Experimental results

## LiNbO3
Measured results
piezoelectric coefficient d15: 66.38 pC/N

## (Pb0.855Nd0.11)(Ti0.94Mn0.02In0.04)O3 (ceramic, perovskite, poled ceramic, 298 K)
Measured results
piezoelectric coefficient d15: 86.4 pC/N

## LiIO3 (α)
Measured results
piezoelectric coefficient d15: 55.5 pC/N

## CdS (labelled cubic but constants have hexagonal symmetry, 298 K)
Measured results
piezoelectric coefficient d15: -14 pC/N

## LiNbO3 (298 K)
Measured results
piezoelectric coefficient d15: 66.7 pC/N

## Ba0.917Ca0.083TiO3 (ceramic, tetragonal perovskite, poled)
Measured results
piezoelectric coefficient d15: 242 pC/N

## NH4B5O8(H2O)4
Measured results
piezoelectric coefficient d15: 13 pC/N

## KB5O8(H2O)4
Measured results
piezoelectric coefficient d15: 1.7 pC/N

## (Pb0.855Nd0.11)(Ti0.94Mn0.02In0.04)O3 (ceramic, perovskite, poled, 298 K)
Measured results
piezoelectric coefficient d15: 86.4 pC/N

## BaTiO3 (ceramic, tetragonal perovskite, poled ceramic)
Measured results
piezoelectric coefficient d15: 260 pC/N

## BaTiO3
Measured results
piezoelectric coefficient d15: 270 pC/N

## BaTiO3 (tetragonal, single-domain, 298 K)
Measured results
piezoelectric coefficient d15: 587 pC/N